Laboratory data

Researchers measured TbI3 (R-3, FeCl3 type) and found that its melting point is 955 °C.
When SiI4 (cubic) is measured, the melting point is 120 °C.
Researchers measured KrF2XeF6 (solid) and found that its melting point is 41 °C.
Researchers measured Hg4GeS6 (incongruent) and found that its melting point is 720 °C.
When Ba6Gd2Al4O15 is measured, the melting point is 1600 °C.
When ZrB2 is measured, the melting point is 3200 °C.
Researchers measured ScBr3 (BiI3 type) and found that its melting point is 970 °C.
When K4Pb6(PO4)4(SO4)2 (hexagonal) is measured, the melting point is 950 °C.
When MgGa2O4 (spinel) is measured, the melting point is 1930 °C.
Researchers measured Ga (rounded to nearest 10 C) and found that its melting point is 30 °C.
Researchers measured Bi and found that its melting point is 271 °C.
Researchers measured MnAu2 (incongruent, peritectic) and found that its melting point is 730 °C.
When In2SnS4 (incongruent) is measured, the melting point is 810 °C.
Researchers measured Pt0.826Rh0.174 (nominal Pt-10 wt% Rh) and found that its melting point is 1820 °C.
When Al2O3 (R-3c, approximate) is measured, the melting point is 2040 °C.
Researchers measured RbV(SO4)2(H2O)12 (cubic) and found that its melting point is 64 °C.
When Na2Cd3(SO4)4 is measured, the melting point is 746 °C.
Researchers measured TiSi2 (orthorhombic) and found that its melting point is 1500 °C.
When PSBr3 (cubic) is measured, the melting point is 38 °C.
When MoSi2 (approximate) is measured, the melting point is 2000 °C.
Researchers measured CaSO4 (orthorhombic) and found that its melting point is 1460 °C.
When Cs2FeCl4 is measured, the melting point is 557 °C.
When CuBi2O4 (powder, DTA peak in Bi-Sr-Ca-Cu oxide/carbonate mixture) is measured, the melting point is 840 °C.
When NH3 (solid) is measured, the melting point is -77 °C.